[measured] CdS (P63mc, wurtzite, 1s state): exciton binding energy = 29.5 meV
[measured] AgBr (indirect exciton): exciton binding energy = 22 meV
[measured] Cs3Sb2I9 (film, layered): exciton binding energy = 100 meV
[measured] CuI (F-43m, zincblende, Z1,2 exciton, hydrogenic series, 4 K): exciton binding energy = 62 meV
[measured] CdTe: exciton binding energy = 9 meV
[measured] ZnS: exciton binding energy = 39 meV
[measured] InP (1.2 to 2.1 K): exciton binding energy = 4.8 meV
[measured] GaAs (at or below 4.2 K): exciton binding energy = 4.2 meV
[measured] Si (low temperature): exciton binding energy = 14 meV
[measured] GaN: exciton binding energy = 22.7 meV
[measured] Ge (indirect exciton, ±3/2 state): exciton binding energy = 4.15 meV
[measured] ZnO (P63mc, zincite, A valence band, 4.2 K): exciton binding energy = 62.5 meV
[measured] CdSe (P63mc, wurtzite, 1s state): exciton binding energy = 17.5 meV
[measured] CdSe (Mott-Wannier exciton): exciton binding energy = 15 meV
[measured] ZnO (approximate value): exciton binding energy = 60 meV
[measured] GaN (P63mc, film, wurtzite, A and B excitons, from n=1 to n=2 splitting with hydrogenic model, film under biaxial compression, 1.7 K): exciton binding energy = 26.4 meV